Task: give the experimental result for Sb2Se3 (in the basal plane).
Answer: electronic permittivity 14

Q: What electronic permittivity has been measured for CdTe?
A: 7.2.

Q: What electronic permittivity has been measured for NaCl (4 K)?
A: 2.3.

Task: give the experimental result for PbS (optical frequency).
Answer: electronic permittivity 17

Task: give the experimental result for SrSe.
Answer: electronic permittivity 4.2

Q: What electronic permittivity has been measured for CaSO4(H2O)2 (gypsum, at optical frequencies, along c)?
A: 2.3.

Q: What electronic permittivity has been measured for BaF2?
A: 2.2.

Task: give the experimental result for KCl (square of refractive index).
Answer: electronic permittivity 2.2

Task: give the experimental result for TmTe (Fm-3m).
Answer: electronic permittivity 4.5

Task: give the experimental result for RbI (Fm-3m, rock salt).
Answer: electronic permittivity 2.7

Q: What electronic permittivity has been measured for TiS2 (in the basal plane)?
A: 14.

Task: give the experimental result for LaAlO3.
Answer: electronic permittivity 4

Q: What electronic permittivity has been measured for NaAlSi2O6(H2O) (analcime, at optical frequencies, natural mineral)?
A: 2.2.

Task: give the experimental result for PbS (298 K).
Answer: electronic permittivity 18

Task: give the experimental result for KF (squared refractive index extrapolated from visible to infinite wavelength).
Answer: electronic permittivity 1.8

Task: give the experimental result for GeTe (2e+20 carriers per cm³).
Answer: electronic permittivity 35

Q: What electronic permittivity has been measured for Si (below interband, above phonon frequencies)?
A: 12.

Task: give the experimental result for CdTe (refractive index extrapolated to long wavelength).
Answer: electronic permittivity 7.2

Task: give the experimental result for GaAs (amorphous, film, flash-evaporated, 298 K).
Answer: electronic permittivity 13

Task: give the experimental result for LiCl (optical).
Answer: electronic permittivity 2.8

Task: give the experimental result for RbBr (Fm-3m, NaCl type).
Answer: electronic permittivity 2.3

Task: give the experimental result for ZnGeP2 (I-42d, chalcopyrite, in the basal plane).
Answer: electronic permittivity 9.7

Task: give the experimental result for AlAs (F-43m, zincblende).
Answer: electronic permittivity 8.2

Task: give the experimental result for Bi2S3 (Sb2S3 type, along c, 300 K).
Answer: electronic permittivity 13

Task: give the experimental result for MoO3 (α, from fit of IR dielectric function, along [001]).
Answer: electronic permittivity 6.1